Experimental results

According to lab measurements, Sr(IO3)2 (298 K) has a standard entropy of 234 J/(mol K).

According to lab measurements, C (298 K) has a standard entropy of 5.7 J/(mol K).

In the laboratory, Ni (cubic, 298 K) shows a standard entropy of 30 J/(mol K).

In the laboratory, ZnFe2O4 (franklinite, 298.15 K) shows a standard entropy of 150.7 J/(mol K).

According to lab measurements, Mg3Al2Si3O12 (pyrope, 298.15 K) has a standard entropy of 266 J/(mol K).

In the laboratory, Ca2Mg5Si8O22F2 (C2/m, fluor-tremolite, 298 K) shows a standard entropy of 541.4 J/(mol K).

According to lab measurements, KO2 (includes extrapolated entropy below 50 K with assumed spin contribution, 298.15 K) has a standard entropy of 122.5 J/(mol K).

According to lab measurements, CaBr2 (298 K) has a standard entropy of 129.7 J/(mol K).

According to lab measurements, TaC (298 K) has a standard entropy of 42.218 J/(mol K).

In the laboratory, Pt (298.15 K) shows a standard entropy of 41.87 J/(mol K).

According to lab measurements, BaBr2 (Pnma, C23, 298 K) has a standard entropy of 148.5 J/(mol K).

In the laboratory, MgBr2 (298 K) shows a standard entropy of 117.2 J/(mol K).

In the laboratory, Be2SiO4 (trigonal) shows a standard entropy of 64 J/(mol K).

According to lab measurements, MgCl2 (trigonal) has a standard entropy of 90 J/(mol K).

In the laboratory, CaAl2SiO6 (Ca-Al pyroxene, 298.15 K) shows a standard entropy of 141 J/(mol K).

According to lab measurements, CaMg(CO3)2 (R-3, dolomite, 298 K) has a standard entropy of 155.18 J/(mol K).

In the laboratory, Al2SiO5 (kyanite, 298 K) shows a standard entropy of 82.3 J/(mol K).

In the laboratory, Fe0.947O (Fm-3m, wüstite, 298 K) shows a standard entropy of 57.59 J/(mol K).

In the laboratory, CoFe2O4 (cubic, 298 K) shows a standard entropy of 142.7 J/(mol K).

According to lab measurements, Ag7AsSe6 (298 K) has a standard entropy of 637 J/(mol K).

In the laboratory, ThOSe (P4/nmm, PbFCl type, 298.15 K) shows a standard entropy of 93.5 J/(mol K).

In the laboratory, TiCl3 (298 K) shows a standard entropy of 139.75 J/(mol K).

In the laboratory, TiCl3 (R-3, D0_5, 298 K) shows a standard entropy of 143.9 J/(mol K).

According to lab measurements, Cs2SeO4 (powder, uncertainty 13.2 J/mol/K, 298.15 K) has a standard entropy of 220.7 J/(mol K).

According to lab measurements, GeS2 (298 K) has a standard entropy of 87.4 J/(mol K).

In the laboratory, GaPO4 (trigonal) shows a standard entropy of 104 J/(mol K).

According to lab measurements, PbO2 (298 K) has a standard entropy of 69 J/(mol K).

According to lab measurements, Co(OH)2 (pink, precipitated, 298.15 K) has a standard entropy of 79 J/(mol K).

According to lab measurements, MgSO4 (298 K) has a standard entropy of 91.4 J/(mol K).

In the laboratory, Ca (298 K) shows a standard entropy of 41 J/(mol K).

In the laboratory, Eu(OH)3 (hexagonal, 298 K) shows a standard entropy of 119.88 J/(mol K).

In the laboratory, Al2O3 (α-corundum, 298.15 K) shows a standard entropy of 50.92 J/(mol K).